Measured properties

## HfN (cubic)
Lab-measured results
microindentation hardness: 1650 kgf/mm²

## Al2O3 (corundum)
Lab-measured results
microindentation hardness: 2060 kgf/mm²

## TiB2 (hexagonal, typical literature value, Knoop or Vickers)
Lab-measured results
microindentation hardness: 2860 kgf/mm²

## TiSi2 (ε, 100 g load, 293 K)
Lab-measured results
microindentation hardness: 620 kgf/mm²

## TiC (293 K)
Lab-measured results
microindentation hardness: 3000 kgf/mm²

## LaB6 (30 g load)
Lab-measured results
microindentation hardness: 2770 kgf/mm²

## Bi2Te2Se
Lab-measured results
microindentation hardness: 60 kgf/mm²

## CaMg2
Lab-measured results
microindentation hardness: 227 kgf/mm²

## Zr0.88Y0.24O2.12 (cubic, load 200 g, along [110])
Lab-measured results
microindentation hardness: 1532 kgf/mm²

## As2Se3 (amorphous)
Lab-measured results
microindentation hardness: 140 kgf/mm²

## Pd0.913Ni0.087 (film, electrodeposited from aminochloride bath, 100 g load)
Lab-measured results
microindentation hardness: 230 kgf/mm²

## ZnSe (zinc blende, 20 g load)
Lab-measured results
microindentation hardness: 137 kgf/mm²